Measured properties

Q: What zone-centre TO phonon has been measured for Ge?
A: 303 cm⁻¹.

Task: give the experimental result for GaP (F-43m, zincblende, 298 K).
Answer: zone-centre TO phonon 366 cm⁻¹

Q: What zone-centre TO phonon has been measured for MgO?
A: 398 cm⁻¹.

Task: give the experimental result for RbCl (Fm-3m, film, NaCl structure, 200 K).
Answer: zone-centre TO phonon 121 cm⁻¹

Q: What zone-centre TO phonon has been measured for NaBr (Fm-3m, rock-salt)?
A: 133 cm⁻¹.

Task: give the experimental result for CdSe (hexagonal, E1, in the basal plane, 300 K).
Answer: zone-centre TO phonon 169 cm⁻¹

Task: give the experimental result for Si (bulk reference, degenerate LO-TO first-order mode).
Answer: zone-centre TO phonon 520 cm⁻¹

Q: What zone-centre TO phonon has been measured for GaAs (F-43m, zincblende)?
A: 268 cm⁻¹.

Task: give the experimental result for Al0.88In0.12N (P63mc, film, wurtzite, E1, bottom of compositionally graded layer on GaN).
Answer: zone-centre TO phonon 637 cm⁻¹

Q: What zone-centre TO phonon has been measured for In0.38Ga0.62As (F-43m, film, zincblende, InAs-type mode, 298 K)?
A: 232 cm⁻¹.

Q: What zone-centre TO phonon has been measured for Si (Raman phonon, uncertainty 0.013 eV)?
A: 508 cm⁻¹.

Task: give the experimental result for CdS (wurtzite, E1, in the basal plane).
Answer: zone-centre TO phonon 240 cm⁻¹

Q: What zone-centre TO phonon has been measured for CdO (Fm-3m, cubic)?
A: 262 cm⁻¹.

Task: give the experimental result for NaF (Fm-3m, NaCl type).
Answer: zone-centre TO phonon 244 cm⁻¹

Task: give the experimental result for ZnO (P63mc, film, wurtzite, E1, three-layer nanocrystalline film).
Answer: zone-centre TO phonon 411 cm⁻¹

Task: give the experimental result for SiC (F-43m, film, zincblende).
Answer: zone-centre TO phonon 794 cm⁻¹